Experimental results

ZnO (film, 6.4e+19 carriers per cm³, Ga-doped, N-implanted 5e15 cm-2, annealed in O2 at 550 C, Hall, 298 K) was studied experimentally, and its electron mobility equals 23 cm²/(V s).
As measured, InSb (highest experimental value, Hall, 77 K) is found to have an electron mobility of 1200000 cm²/(V s).
SiC (P63mc, 6H, low doping, along c, 298 K) was studied experimentally, and its electron mobility equals 100 cm²/(V s).
Ba7.96Ga15.85Ge0.05Sn30.14 (I-43m, 2.2e+19 carriers per cm³, type-VIII clathrate, n-type, Hall, 300 K) was studied experimentally, and its electron mobility equals 85.3 cm²/(V s).
AlP (F-43m, zincblende, high purity, 300 K) was studied experimentally, and its electron mobility equals 80 cm²/(V s).
As measured, GaN (film, 7e+18 carriers per cm³, wurtzite, n-type, Si-doped, MEE-grown on sapphire without buffer, V/III about 0.7, in the basal plane, Hall, 298 K) is found to have an electron mobility of 13 cm²/(V s).
Al0.5Ga0.5As (film, n-type, approximate) was studied experimentally, and its electron mobility equals 200 cm²/(V s).
InP (film, 2.8e+16 carriers per cm³, n-type epilayer grown by CBE, Hall) was studied experimentally, and its electron mobility equals 2740 cm²/(V s).
CdGeAs2 (I-42d, chalcopyrite, 300 K) was studied experimentally, and its electron mobility equals 2500 cm²/(V s).
As measured, In2O3 (film, 7e+19 carriers per cm³, 3 at.% Mo-doped, spray pyrolysis, annealed 450 C 1 h, Hall) is found to have an electron mobility of 20.66 cm²/(V s).
As measured, ZnO (film, 6.2e+18 carriers per cm³, n-type, grown at 1 mTorr oxygen on sapphire, Hall, 80 K) is found to have an electron mobility of 10.6 cm²/(V s).
As measured, B0.0175Ga0.9825N (film, MOCVD-grown, resistivity about 1e5 ohm cm) is found to have an electron mobility of 290 cm²/(V s).
As measured, Al (high-purity metal) is found to have an electron mobility of 13 cm²/(V s).
Si (n-type, resistivity 1.5 ohm cm, 300 K) was studied experimentally, and its electron mobility equals 1500 cm²/(V s).
As measured, Ge (Fd-3m, diamond, 300 K) is found to have an electron mobility of 4000 cm²/(V s).
ZnO (film, 4e+18 carriers per cm³, n-type, P-implanted, annealed in oxygen, polycrystalline, Hall, 298 K) was studied experimentally, and its electron mobility equals 54.3 cm²/(V s).
ZnO (film, 8e+20 carriers per cm³, Al-doped, RF-sputtered on glass at room temperature, Hall) was studied experimentally, and its electron mobility equals 13.5 cm²/(V s).
As measured, CdO (Fm-3m, film, 4.5e+20 carriers per cm³, rock salt, n-type, polycrystalline, spray-deposited, Hall, 298 K) is found to have an electron mobility of 33 cm²/(V s).
As measured, TlBr is found to have an electron mobility of 50 cm²/(V s).
WO3 (nearly stoichiometric, Hall, 298 K) was studied experimentally, and its electron mobility equals 10 cm²/(V s).
As measured, Ga2O3 (C2/m, 7.7e+16 carriers per cm³, β, undoped, n-type, (001) substrate, floating-zone grown, Hall) is found to have an electron mobility of 172 cm²/(V s).
As measured, Ba7.98Ga15.62Sn30.40 (I-43m, 4.1e+19 carriers per cm³, type-VIII clathrate, n-type, Sn flux, Hall, 300 K) is found to have an electron mobility of 27.4 cm²/(V s).
In0.53Ga0.47As (1e+17 carriers per cm³, n-type, 298 K) was studied experimentally, and its electron mobility equals 8000 cm²/(V s).
As measured, InP (n-type, Si-implanted layer, 1.8e17 cm-3 Si, annealed, compensated by Fe, third ingot, Hall, 300 K) is found to have an electron mobility of 2500 cm²/(V s).
As measured, InAs (film, 2e+16 carriers per cm³, n-type, undoped MBE layer 6-10 um thick on GaAs, Hall, 300 K) is found to have an electron mobility of 23000 cm²/(V s).
As measured, Ge (film, 1.8e+19 carriers per cm³, n-type, P-doped, epitaxial, optical Drude mobility) is found to have an electron mobility of 457 cm²/(V s).
As measured, CdGeP2 (I-42d, chalcopyrite, not deliberately doped, 6e10 to 8e12 carriers per cm3, Hall, 300 K) is found to have an electron mobility of 400 cm²/(V s).
As measured, As2Te3 (P21/c, monoclinic) is found to have an electron mobility of 170 cm²/(V s).
As measured, Ba7.98Ga15.92Ge0.03Sn30.08 (I-43m, 2.4e+19 carriers per cm³, type-VIII clathrate, n-type, Sn flux, Hall, 300 K) is found to have an electron mobility of 74.3 cm²/(V s).
As measured, PbSe (maximum value, Hall, 300 K) is found to have an electron mobility of 1000 cm²/(V s).
As measured, Ga0.5In0.5Sb (polycrystal, 3.1e+17 carriers per cm³, Te-doped, 300 K) is found to have an electron mobility of 6783 cm²/(V s).
PbTe0.997I0.003 (Fm-3m, rock-salt, n-type, iodine-doped, Hall, 298 K) was studied experimentally, and its electron mobility equals 206 cm²/(V s).